According to lab measurements, BaS3 (P-421m, tetragonal, for S-S) has a bond length of 2.074 Å.